Q: What refractive index has been measured for LiGeBO4 (at 589 nm, greatest principal value)?
A: 1.6914.

Q: What refractive index has been measured for LiB3O5 (Pna21, at 1100 nm, middle principal value)?
A: 1.59.

Q: What refractive index has been measured for NiSO4(H2O)6 (at 589 nm, retgersite (tetragonal, α), along c)?
A: 1.4873.

Q: What refractive index has been measured for KMgV5O14(H2O)8 (at 589 nm, hummerite, single value for anisotropic crystal)?
A: 1.81.

Q: What refractive index has been measured for (NPF2)3 (at 589 nm, along a axis, middle principal value)?
A: 1.419.

Task: give the experimental result for Fe2Al8.67O6(OH)2(SiO4)4 (C2/m, at 589 nm, staurolite, greatest principal value).
Answer: refractive index 1.761

Q: What refractive index has been measured for ZnSe (at 10600 nm)?
A: 2.392.

Q: What refractive index has been measured for SiO (film, visible, wavelength not stated; O/Si approximately 1.0)?
A: 2.

Q: What refractive index has been measured for Be3Al2Si6O18 (at 589.3 nm, beryl (emerald), natural emerald, Cr-bearing with high Fe, average of many samples, along c)?
A: 1.583.

Q: What refractive index has been measured for CaSiO3 (wollastonite, average index)?
A: 1.65.

Task: give the experimental result for CdSe (at 1150 nm, along c).
Answer: refractive index 2.54

Task: give the experimental result for As2Se3 (film, at 10600 nm, cladding layer in hollow-core fiber).
Answer: refractive index 2.71

Task: give the experimental result for Mg3La2(NO3)12(H2O)24 (at 486 nm, along c).
Answer: refractive index 1.5242

Task: give the experimental result for GaP (at 633 nm).
Answer: refractive index 3.32

Task: give the experimental result for KH2AsO4 (at 656 nm, tetragonal, in the basal plane).
Answer: refractive index 1.5632

Q: What refractive index has been measured for Cu (at 650 nm, bulk copper)?
A: 0.1074.

Q: What refractive index has been measured for Al2O3 (R-3c, at 589 nm, corundum, natural ruby, Pakistan, along c)?
A: 1.762.

Q: What refractive index has been measured for TmCl3(H2O)6 (at 589.3 nm, monoclinic, middle principal value)?
A: 1.582.

Q: What refractive index has been measured for Nd0.1Gd0.9Al3(BO3)4 (at 736.3 nm, along c)?
A: 1.7087.

Task: give the experimental result for Tb2O3 (film, at 700 nm).
Answer: refractive index 1.94

Q: What refractive index has been measured for Cs2Mg(CrO4)2(H2O)6 (at 589 nm, middle principal value)?
A: 1.6425.

Task: give the experimental result for CdSe (at 185057 nm, along c).
Answer: refractive index 3.2734

Task: give the experimental result for CaTiSiO5 (at 589 nm, sphene, greatest principal value).
Answer: refractive index 2

Task: give the experimental result for SiO2 (amorphous, at 656.3 nm, fused quartz, 297 K).
Answer: refractive index 1.4564

Q: What refractive index has been measured for GeSe2 (at 589 nm, middle principal value)?
A: 2.83.

Q: What refractive index has been measured for GaAs (polycrystal, at 1030 nm, Se- or Te-doped, n~1e18 cm-3, 300 K)?
A: 3.47.

Q: What refractive index has been measured for Ca3Fe2(SiO4)3 (at 589 nm, demantoid garnet)?
A: 1.9.

Q: What refractive index has been measured for ZnS (powder, Ag-activated scintillator)?
A: 2.4.

Task: give the experimental result for NH4Al(SO4)2(H2O)12 (at 589 nm, alum).
Answer: refractive index 1.4624

Q: What refractive index has been measured for NaH2AsO4(H2O)1 (at 535 nm, least principal value)?
A: 1.5418.

Q: What refractive index has been measured for Cu (film, at 7000 nm)?
A: 5.25.

Task: give the experimental result for Hg2OCl (at 589 nm, least principal value).
Answer: refractive index 2.35